Values from experiment

According to lab measurements, FeS2 (cubic, at T about half the Debye temperature, calorimetric) has a Debye temperature of 630 K.

In the laboratory, NbB2 (calorimetric) shows a Debye temperature of 606 K.

According to lab measurements, Au (fcc) has a Debye temperature of 162 K.

According to lab measurements, PbMo6Se8 has a Debye temperature of 294 K.

According to lab measurements, Pt (Debye fit near T = 0.3 theta, calorimetric) has a Debye temperature of 225 K.

In the laboratory, LiTaO3 (R3c, tantalum-rich crystal, from measured elastic constants, elastic) shows a Debye temperature of 504 K.

In the laboratory, B (Debye fit near T/theta = 0.3, calorimetric) shows a Debye temperature of 1220 K.

According to lab measurements, Te has a Debye temperature of 139 K.

According to lab measurements, PbTe has a Debye temperature of 161 K.

In the laboratory, Tc (P63/mmc, A3) shows a Debye temperature of 411 K.

In the laboratory, Be (low temperature limit) shows a Debye temperature of 1440 K.

In the laboratory, Sn (low-temperature limit T to 0, from elastic data, elastic) shows a Debye temperature of 201 K.

According to lab measurements, Si (approximate, rounded value) has a Debye temperature of 630 K.

According to lab measurements, Al (fit where Cv is about half the Dulong-Petit value, calorimetric) has a Debye temperature of 394 K.

In the laboratory, Ir (Fm-3m, A1) shows a Debye temperature of 425 K.

According to lab measurements, LiF (Fm-3m, NaCl structure, from Debye-Waller factors, diffraction, 298 K) has a Debye temperature of 594 K.

According to lab measurements, Rh0.75Ru0.25 (from 1.4 to 4.2 K data, calorimetric) has a Debye temperature of 396.9 K.

In the laboratory, Ba8Zn7.7Ge38.3 shows a Debye temperature of 226 K.

According to lab measurements, Zr (low-temperature limit, from 2-4 K data, calorimetric) has a Debye temperature of 270 K.

According to lab measurements, CsF has a Debye temperature of 245 K.

In the laboratory, Zn (calculated from sound speed, elastic) shows a Debye temperature of 305 K.

In the laboratory, Se (hexagonal, determined at low temperature) shows a Debye temperature of 150 K.

According to lab measurements, B (calorimetric) has a Debye temperature of 1300 K.

In the laboratory, FeS2 (fit to heat capacity over a wide temperature range, pre-1926 data, calorimetric) shows a Debye temperature of 645 K.